Laboratory data

[lab-measured] HgSe (0 K): gap (negative if inverted) = -0.24 eV
[lab-measured] HgS (F-43m, zinc blende, 0 K): gap (negative if inverted) = -0.2 eV